Experimental results

According to lab measurements, Ni3B7O13I has a ferroelectric Curie temperature of 64 K. In the laboratory, BiFeO3 (R3c, rhombohedrally distorted perovskite) shows a ferroelectric Curie temperature of 1103 K. According to lab measurements, KNb0.82Ta0.18O3 has a ferroelectric Curie temperature of 591 K. In the laboratory, Pb0.70Ba0.30Nb2O6 (ceramic) shows a ferroelectric Curie temperature of 613 K. According to lab measurements, GeTe (approximate; cubic NaCl to rhombohedral transition) has a ferroelectric Curie temperature of 650 K. According to lab measurements, Bi0.75Ba0.25Fe0.75Zr0.025Ti0.225O3 (ceramic) has a ferroelectric Curie temperature of 729 K. According to lab measurements, Sr3CuNb2O9 (ceramic) has a ferroelectric Curie temperature of 663 K. In the laboratory, Fe3B7O13Cl (boracite, cubic -43m to orthorhombic mm2 transition) shows a ferroelectric Curie temperature of 609 K. According to lab measurements, Ba2KNb2.5Ta2.5O15 (tungsten bronze) has a ferroelectric Curie temperature of 158 K. In the laboratory, BaTiO3 shows a ferroelectric Curie temperature of 410 K. In the laboratory, Ba3CuTa2O9 (ceramic) shows a ferroelectric Curie temperature of 743 K. In the laboratory, CsH2AsO4 shows a ferroelectric Curie temperature of 143.3 K. In the laboratory, Zn0.95Li0.05O (film, from dielectric anomaly) shows a ferroelectric Curie temperature of 290 K. According to lab measurements, K3Li2Nb5O15 (tungsten bronze type) has a ferroelectric Curie temperature of 693 K. In the laboratory, AgNa(NO2)2 (Fdd2, II, partly first-order transition to paraelectric phase I) shows a ferroelectric Curie temperature of 311 K. According to lab measurements, K3Li2Nb5O15 has a ferroelectric Curie temperature of 703 K. According to lab measurements, Ge0.94Sn0.06Te (rhombohedral to cubic NaCl transition, approximate) has a ferroelectric Curie temperature of 620 K. According to lab measurements, Ba0.54Sr0.46Ti0.9Ga0.05Ta0.05O3 (ceramic, perovskite, broadened permittivity maximum at 100 kHz, approximate) has a ferroelectric Curie temperature of 250 K. In the laboratory, K0.95Li0.05Ta0.56Nb0.44O3 (heating run) shows a ferroelectric Curie temperature of 329 K. According to lab measurements, K4Ru(CN)6(H2O)3 has a ferroelectric Curie temperature of 258.7 K. In the laboratory, K4Fe(CN)6(H2O)3 shows a ferroelectric Curie temperature of 248.7 K. In the laboratory, YMnO3 (P63cm, hexagonal) shows a ferroelectric Curie temperature of 1270 K. According to lab measurements, Zn0.9Li0.1O (P63mc, wurtzite) has a ferroelectric Curie temperature of 330 K. According to lab measurements, CsH2PO4 has a ferroelectric Curie temperature of 153 K. In the laboratory, NaH3(SeO3)2 (alpha (P21/b) to beta (P1) transition, nearly second-order) shows a ferroelectric Curie temperature of 196.4 K. In the laboratory, Ba2NaNb5O15 (approximate, on heating) shows a ferroelectric Curie temperature of 836 K. In the laboratory, BiFeO3 (rhombohedral) shows a ferroelectric Curie temperature of 1103 K. In the laboratory, NH4Al(SO4)2(H2O)12 shows a ferroelectric Curie temperature of 71 K. In the laboratory, Sr0.75Ba0.25Nb2O5 (tungsten bronze) shows a ferroelectric Curie temperature of 333 K. In the laboratory, LiNbO3 shows a ferroelectric Curie temperature of 1480 K. In the laboratory, CsH2AsO4 (KDP type) shows a ferroelectric Curie temperature of 143 K. In the laboratory, Zn0.94Li0.06O (P63mc, ceramic, wurtzite) shows a ferroelectric Curie temperature of 330 K.